Measured properties

Researchers measured KBr (298 K) and found that its standard entropy is 22.5 cal/(mol K).

Researchers measured FeO (wüstite, 298 K) and found that its standard entropy is 13.4 cal/(mol K).

When ZrO2 (α, 298 K) is measured, the standard entropy is 12.03 cal/(mol K).

Researchers measured Hg2Cl2 (298.15 K) and found that its standard entropy is 46.8 cal/(mol K).

When Sn (298.15 K) is measured, the standard entropy is 12.29 cal/(mol K).

When ZnF2 (298 K) is measured, the standard entropy is 17.6 cal/(mol K).

When MgCe (CsCl type, 298 K) is measured, the standard entropy is 25.25 cal/(mol K).

Researchers measured U2N3 (298 K) and found that its standard entropy is 29 cal/(mol K).

When Al2O3 (corundum, 298 K) is measured, the standard entropy is 12.17 cal/(mol K).

Researchers measured Re2Te5 (298 K) and found that its standard entropy is 60.2 cal/(mol K).

Researchers measured RbF (298 K) and found that its standard entropy is 18 cal/(mol K).

When FeS (troilite, 298 K) is measured, the standard entropy is 14.42 cal/(mol K).

Researchers measured NaTe (298 K) and found that its standard entropy is 20 cal/(mol K).

When FeTe2 (ε, 298 K) is measured, the standard entropy is 23.94 cal/(mol K).

When NiAl2O4 (298 K) is measured, the standard entropy is 23.5 cal/(mol K).

When AlH3 (hexagonal, 298.15 K) is measured, the standard entropy is 7.18 cal/(mol K).

Researchers measured CaSO4(H2O)0.5 (α (macro), 298 K) and found that its standard entropy is 31.2 cal/(mol K).

Researchers measured AlSb (298 K) and found that its standard entropy is 15.53 cal/(mol K).

Researchers measured SiO2 (α tridymite, 298 K) and found that its standard entropy is 10.4 cal/(mol K).

Researchers measured As2O3 (α, 298 K) and found that its standard entropy is 25.6 cal/(mol K).

Researchers measured Gd (298.15 K) and found that its standard entropy is 16.24 cal/(mol K).

When NiCl2(H2O)6 (298.15 K) is measured, the standard entropy is 82.3 cal/(mol K).

Researchers measured Fe3C (α, cementite, 298 K) and found that its standard entropy is 25 cal/(mol K).

When P (white (α), 298 K) is measured, the standard entropy is 9.82 cal/(mol K).